Measured properties

formula & method & transition pressure [kbar] \\
\hline
CeS (γ-Ce-like to α-Ce-like state, approximate) & experiment & 120 \\
CeP (Fm-3m, rocksalt (B1), isostructural to B1 with delocalized Ce 4f) & experiment & 90 \\
NiSO4 (II, to NiSO4 III, read from phase diagram, 593 K) & experiment & 25 \\
ZnS (increasing pressure) & experiment & 150 \\
GaP (F-43m, zincblende, to metallic beta-Sn structure (I4_1/amd), 300 K) & experiment & 212 \\
ZnS (to B1 (rock salt), on increasing pressure, 298 K) & experiment & 150 \\
Pb (reverse transition on decreasing pressure, 298 K) & experiment & 111 \\
FeCl2 (rhombohedral r-FeCl2, to hexagonal h-FeCl2, CdI2 structure; approximate) & experiment & 2 \\
AlSb (to orthorhombic AlSb II, onset on loading, 301 K) & experiment & 77 \\
Ba (II, to phase III; pressure-scale fixed point) & experiment & 120 \\
GaAs (polycrystal, onset under shock compression) & experiment & 209 \\
CsCoF3 (9R, to 6H, 973 K) & experiment & 20 \\